By experiment, one obtains for PbSiO3 (β) a melting point of 1037 K.
By experiment, one obtains for CrB2 (hexagonal) a melting point of 2373 K.
By experiment, one obtains for GeO2 (P42/mnm, rutile) a melting point of 1348 K.
Measurements on Cu2O (under argon) yield a melting point of 1503 K.
By experiment, one obtains for AsF3 a melting point of 265 K.
Measurements on PrSn3 (fcc) yield a melting point of 1419 K.
By experiment, one obtains for P (white) a melting point of 318 K.
Measurements on Ta yield a melting point of 3271 K.
Measurements on GeH4 yield a melting point of 107.26 K.
By experiment, one obtains for Ge2Sb2Te5 a melting point of 873 K.
By experiment, one obtains for Na2S2O3(H2O)5 (incongruent) a melting point of 322 K.
Measurements on GeS yield a melting point of 938 K.
By experiment, one obtains for PbSe (Fm-3m, NaCl type) a melting point of 1354 K.
Measurements on HfCl4 (under own vapour pressure above 1 atm) yield a melting point of 705 K.
Measurements on H2 (solid, approximate value) yield a melting point of 14 K.
By experiment, one obtains for Ba (bcc) a melting point of 1003 K.
Measurements on Ar (Fm-3m, fcc) yield a melting point of 84 K.
By experiment, one obtains for GaSe (hexagonal, layered) a melting point of 1211 K.
Measurements on Mn2SiO4 (orthorhombic, incongruent) yield a melting point of 1615 K.
By experiment, one obtains for Hf5Si4 (Zr5Si4 type) a melting point of 2593 K.
By experiment, one obtains for NaBO2 (trigonal) a melting point of 1238 K.
Measurements on Al2O3 yield a melting point of 2321 K.
Measurements on U (γ) yield a melting point of 1405 K.
By experiment, one obtains for FeTe2 a melting point of 933 K.